## CrCl3(H2O)6 (R-3c, [Cr(H2O)6]Cl3 isomer, 298 K)
Experimental results
formation enthalpy: -2420 kJ/mol

## TiO2 (orthorhombic, 293 K)
Experimental results
formation enthalpy: -912 kJ/mol

## AlF3 (298 K)
Experimental results
formation enthalpy: -1505 kJ/mol

## NaNO2 (rhombic, 298 K)
Experimental results
formation enthalpy: -359 kJ/mol

## CaSO4 (298 K)
Experimental results
formation enthalpy: -1432.7 kJ/mol

## HgO (298 K)
Experimental results
formation enthalpy: -90.79 kJ/mol

## InCl2 (298 K)
Experimental results
formation enthalpy: -362.75 kJ/mol

## HgO (red, orthorhombic, 298 K)
Experimental results
formation enthalpy: -90.8 kJ/mol

## TiO (Fm-3m, NaCl type)
Experimental results
formation enthalpy: -517 kJ/mol

## AgBr (298 K)
Experimental results
formation enthalpy: -100.7 kJ/mol

## TlCl3 (monoclinic, 298 K)
Experimental results
formation enthalpy: -315 kJ/mol

## CrN
Experimental results
formation enthalpy: -124 kJ/mol

## MnS2 (298 K)
Experimental results
formation enthalpy: -224 kJ/mol

## KHSe
Experimental results
formation enthalpy: -150 kJ/mol

## Na2SO4(H2O)10 (monoclinic, 298 K)
Experimental results
formation enthalpy: -4330 kJ/mol

## K2Se2O5 (polycrystal, 298.15 K)
Experimental results
formation enthalpy: -1250 kJ/mol

## Y2(SeO3)3 (298 K)
Experimental results
formation enthalpy: -2900 kJ/mol

## Zn3O(SO4)2 (298 K)
Experimental results
formation enthalpy: -2320.4 kJ/mol

## WO2.9 (298 K)
Experimental results
formation enthalpy: -820.1 kJ/mol

## Li2O (cubic, 298 K)
Experimental results
formation enthalpy: -598.3 kJ/mol

## PbF4 (I4/mmm, tetragonal, 298 K)
Experimental results
formation enthalpy: -941.82 kJ/mol

## CoCl2 (trigonal)
Experimental results
formation enthalpy: -313 kJ/mol

## PrO1.703 (298 K)
Experimental results
formation enthalpy: -935.75 kJ/mol

## NiP3 (relative to white phosphorus, 298 K)
Experimental results
formation enthalpy: -157.8 kJ/mol

## FeOOH (Pnma, goethite (α), 298 K)
Experimental results
formation enthalpy: -559.3 kJ/mol

## CdSe (α, selected value from second and third law evaluations, 298.15 K)
Experimental results
formation enthalpy: -143.1 kJ/mol

## ReSi (298 K)
Experimental results
formation enthalpy: -42.6 kJ/mol

## NbO (298 K)
Experimental results
formation enthalpy: -419.9 kJ/mol

## ThTi2O6 (monoclinic (thorutite), 298 K)
Experimental results
formation enthalpy: -3095 kJ/mol

## NaAl2(AlSi3O10)(OH)2 (paragonite, 298.15 K)
Experimental results
formation enthalpy: -5928.6 kJ/mol

## Fe3O4 (298 K)
Experimental results
formation enthalpy: -1108.8 kJ/mol

## PbWO4 (298 K)
Experimental results
formation enthalpy: -1122 kJ/mol